compound & method & Debye temperature [K] \\
\hline
Nb0.4Zr0.4B2 (P6/mmm, polycrystal, AlB2 type, arc-melted, not annealed, calorimetric) & experiment & 850 \\
Nb0.925Ru0.075 & experiment & 290 \\
Te (low temperature limit) & experiment & 153 \\
Co (measured at about half the Debye temperature) & experiment & 445 \\
FeS2 (from liquid-helium-range heat capacity, calorimetric) & experiment & 637 \\
Dy (from data near half the Debye temperature, calorimetric) & experiment & 155 \\
Ar (solid, from T^3 fit, 0.44 to 2.02 K, calorimetric) & experiment & 92 \\
MnTe (hexagonal) & experiment & 160 \\
Te (mostly from low-temperature calorimetry) & experiment & 153 \\
Co (from data between one third of the Debye temperature and the Debye temperature, resistivity) & experiment & 401 \\
Mo0.95Re0.05 (bcc) & experiment & 450 \\
Pb0.884Cd0.116Te (Fm-3m, powder, rocksalt, diffraction) & experiment & 130 \\
BN (F-43m, zincblende) & experiment & 1700 \\
Si (diffraction, 300 K) & experiment & 593 \\
GaAs (0 K) & experiment & 344 \\
Ti0.81Mo0.19 (β, calorimetric) & experiment & 302 \\
InAs & experiment & 250 \\
Be & experiment & 1260 \\
Ag (effective value at T near half the Debye temperature, calorimetric) & experiment & 220 \\
Th (effective bulk value, high-energy LEED limit, diffraction) & experiment & 143 \\
MnO (derived from measured elastic moduli at T, elastic, 350 K) & experiment & 531 \\
As2S3 (amorphous, glass, from Cp-T curves up to Tg, ±50 K, calorimetric) & experiment & 450 \\
Hf (at T about half the Debye temperature, calorimetric) & experiment & 195 \\
Li (effective value at T near half the Debye temperature, calorimetric) & experiment & 420 \\
Ba (low temperature limit) & experiment & 110 \\
YBa2Cu3O7 (ceramic, calorimetric) & experiment & 410 \\
W (Debye fit to heat capacity at T near Debye temperature, calorimetric) & experiment & 310 \\
Pr (Debye fit near T = 0.3 theta, calorimetric) & experiment & 120 \\
Si (low-temperature limit, T to 0 K, calorimetric) & experiment & 647 \\
Ti (limit T to 0 K, calorimetric) & experiment & 420 \\
CaF2 (from heat capacity at T near half theta, calorimetric) & experiment & 470 \\
MoSi2 (Bloch-Grüneisen fit, current along given direction, along [110], resistivity) & experiment & 580 \\